Laboratory data

In the laboratory, Hg0.8Mo0.2Ba2CuO4.4 (1201, midpoint, as synthesised) shows a superconducting temperature of 66 K.
In the laboratory, Os2Y (C14) shows a superconducting temperature of 4.7 K.
In the laboratory, Ba3Ir4Ge16 shows a superconducting temperature of 6.1 K.
According to lab measurements, La1.9Sr0.1CuO4 (transition midpoint; nominal O4) has a superconducting temperature of 29.5 K.
According to lab measurements, MoC (hexagonal) has a superconducting temperature of 8 K.
According to lab measurements, SmBa2Cu3O7 (ceramic, intragrain, after annealing in 250 bar oxygen, oxygen content 7-delta) has a superconducting temperature of 95.3 K.
In the laboratory, ErMo6S8 (hR15 (Mo6PbS8 type)) shows a superconducting temperature of 2.2 K.
In the laboratory, AuAl2 (nominal value) shows a superconducting temperature of 0.145 K.
In the laboratory, VN (Fm-3m, B1 (NaCl type), at most about 1% nonmetal vacancies) shows a superconducting temperature of 8.5 K.
According to lab measurements, Ca0.89Na0.11FFeAs (P4/nmm) has a superconducting temperature of 34.5 K.
In the laboratory, Bi1.9Pb0.3Sr1.6Ca1.9Cu3.4O10 (polycrystal) shows a superconducting temperature of 110 K.
According to lab measurements, YBa2Cu3O6.54 (quenched, then annealed at 380 C) has a superconducting temperature of 56 K.
According to lab measurements, Bi0.5PtSb0.5 (P63/mmc, NiAs type) has a superconducting temperature of 1.5 K.
In the laboratory, Be (film, ion-beam sputtered, 20 nm thick, amorphous or very fine microcrystalline, 50% resistance) shows a superconducting temperature of 7 K.
According to lab measurements, Ba0.625K0.375BiO3 (Pm-3m, cubic perovskite) has a superconducting temperature of 30 K.
In the laboratory, V3Pd (Pm-3n, A15, composition approximate) shows a superconducting temperature of 0.08 K.
According to lab measurements, Bi2Sr2CaCu2O8 (film, Bi-2212, onset, approximate, laser-transferred film on MgO annealed in O2, composition close to 2212) has a superconducting temperature of 90 K.
In the laboratory, Zn (EPT-76 temperature scale) shows a superconducting temperature of 0.851 K.
In the laboratory, La0.1Ce0.1Pr0.2Nd0.3Sm0.3O0.5F0.5BiS2 shows a superconducting temperature of 4.9 K.
In the laboratory, SiV2.7Ru0.3 (Pm-3n, A15) shows a superconducting temperature of 2.9 K.
In the laboratory, CuBa2Ca2Cu3O8 (Cu-1223, maximum achieved, oxygen excess delta) shows a superconducting temperature of 120 K.
According to lab measurements, W2Zr has a superconducting temperature of 2.16 K.
In the laboratory, SmBa2Cu3O7 (oxygen content 7+x) shows a superconducting temperature of 94 K.
According to lab measurements, YBa2Cu3O7 (defect perovskite type) has a superconducting temperature of 95 K.